[measured] Cu: Young's modulus = 117.2 GPa
[measured] Cr: Young's modulus = 268 GPa
[measured] Al2O3 (sapphire): Young's modulus = 392 GPa
[measured] Si (film, polysilicon, deposited at 630 °C): Young's modulus = 160 GPa
[measured] CeO2 (Fm-3m, polycrystal, fluorite, 298 K): Young's modulus = 249 GPa
[measured] Al2O3 (platelets): Young's modulus = 400 GPa
[measured] Pb (polycrystal, rolled): Young's modulus = 15 GPa
[measured] BN (F-43m, polycrystal, cubic, sintered single-phase compact): Young's modulus = 890 GPa
[measured] TiB2 (P6/mmm, hexagonal, orientation average from single-crystal elastic constants): Young's modulus = 538 GPa
[measured] Y2O3 (film, about 500 nm film on ZnS, deposited at -80 V bias): Young's modulus = 110 GPa
[measured] B4C (ceramic): Young's modulus = 380 GPa
[measured] U3O8 (293 K): Young's modulus = 172.2 GPa
[measured] SiC (VLS whisker): Young's modulus = 580 GPa
[measured] Ru (hcp): Young's modulus = 420 GPa
[measured] Y2O3 (polycrystal, cubic): Young's modulus = 164 GPa
[measured] SiC (ceramic, pressureless sintered, density 3.13 g/cm3): Young's modulus = 441.27 GPa
[measured] Be (hcp): Young's modulus = 287 GPa
[measured] Al2O3 (ceramic, 99.5% Al2O3, 3.90 g/cm3): Young's modulus = 390 GPa
[measured] Ti45Zr20Be35 (amorphous): Young's modulus = 96.8 GPa
[measured] Al2O3 (1477 K): Young's modulus = 330 GPa
[measured] Zn (polycrystal, hexagonal): Young's modulus = 103 GPa
[measured] Y2O3: Young's modulus = 164 GPa
[measured] Cu (maximum over crystal directions): Young's modulus = 192 GPa
[measured] Al2O3 (R-3c, ceramic, α, 99.8% pure, 2 um grains): Young's modulus = 392 GPa
[measured] MnPS3 (few-layer exfoliated flake, about 6.5 nm thick; layer-dependent, in the basal plane): Young's modulus = 40 GPa
[measured] Al90Ce5Fe5 (amorphous): Young's modulus = 66 GPa
[measured] Mo: Young's modulus = 314 GPa
[measured] C (diamond, rounded typical value): Young's modulus = 1000 GPa
[measured] ZrSiO4 (I41/amd, zircon, 1423 K): Young's modulus = 100 GPa
[measured] Si3N4 (ceramic, hot-pressed, density 3.12 g/cm3, 298 K): Young's modulus = 320 GPa
[measured] Ni (along [100]): Young's modulus = 125 GPa
[measured] Cu (polycrystal): Young's modulus = 110.3 GPa